Laboratory data

formula, source, unit cell
"Cr23C6 (Fm-3m, D8_4)", measured, a = 10.638 Å
Ca9.5(SiO4)(PO4)3(SO4)2F2 (hexagonal), measured, "a = 9.46 Å, c = 6.91 Å"
"K2Cr2O7 (II, monoclinic, 573 K)", measured, "a = 7.55 Å, b = 7.52 Å, c = 13.45 Å"
BaSO4 (barytes), measured, "a = 8.85 Å, b = 5.44 Å, c = 7.13 Å"